Values from experiment

According to lab measurements, CaLi0.286Nb0.571W0.143O3 (ceramic, at microwave frequency) has a static permittivity of 30. According to lab measurements, Si (representative value, low audio frequency, 298 K) has a static permittivity of 11.8. According to lab measurements, LiTaO3 has a static permittivity of 45. In the laboratory, Pb(Zr0.52Ti0.48)O3 (ceramic) shows a static permittivity of 1101. In the laboratory, Pb0.52Ca0.48Fe0.5333W0.0667Nb0.4O3 (ceramic, microwave) shows a static permittivity of 107.2. In the laboratory, AlN (hexagonal) shows a static permittivity of 9.14. According to lab measurements, Ba2Ti9O20 (ceramic, microwave frequency) has a static permittivity of 37. According to lab measurements, Al2O3 (ceramic, at 1 MHz, 99% alumina, density 3.89 g/cm3, 298 K) has a static permittivity of 9.9. In the laboratory, (Mg0.95Co0.05)2TiO4 (ceramic, at microwave frequency) shows a static permittivity of 15.7. According to lab measurements, Sr(Li0.30775Nb0.46125W0.231)O3 (ceramic, microwave frequency) has a static permittivity of 30. In the laboratory, Ba2NaNb5O15 (constant strain (clamped), along c, 298 K) shows a static permittivity of 33. According to lab measurements, KB5O8(H2O)4 (orthorhombic, clamped, along z) has a static permittivity of 4.5. According to lab measurements, Si3N4 (approximate) has a static permittivity of 7.5. According to lab measurements, BaBi2Ta2O9 (ceramic, small-signal, approximate, 298 K) has a static permittivity of 400. According to lab measurements, Pb(Zn0.3067Nb0.6133Ti0.08)O3 (constant stress, poled along [111], along [111]) has a static permittivity of 1000. According to lab measurements, SrTiO3 (film, at 1 kHz, zero bias, 2.5 um film, 4 K) has a static permittivity of 930. According to lab measurements, C (Fd-3m, diamond, 1-10 kHz) has a static permittivity of 5.7. According to lab measurements, PbTiO3 (approximate value) has a static permittivity of 200. In the laboratory, Al2.1O3 (film, at 1 MHz, RF sputtered at 300 C) shows a static permittivity of 9.96. According to lab measurements, GaAs (high resistivity, microwave substrate) has a static permittivity of 13. According to lab measurements, Al2O3 (film, at 1 kHz, evaporated film) has a static permittivity of 9. According to lab measurements, Al2O3 (ceramic, 293 K) has a static permittivity of 8.5. According to lab measurements, CdS (in the basal plane) has a static permittivity of 8.58. In the laboratory, CsCl shows a static permittivity of 6.95.